{"formula": "Al2O3 (ceramic, α, 99.9% pure, fine-grained)", "source": "lab-measured", "Young's modulus [GPa]": 366}
{"formula": "Al2O3 (polycrystal, continuous fibre (Fibre FP))", "source": "lab-measured", "Young's modulus [GPa]": 380}
{"formula": "Al66Mn11Ti23", "source": "lab-measured", "Young's modulus [GPa]": 168}
{"formula": "Bi (polycrystal, cast block, average over directions)", "source": "lab-measured", "Young's modulus [GPa]": 31}